Measured properties

## Zn (polycrystal, 273 K)
Measured results
resistivity: 5.4 μΩ cm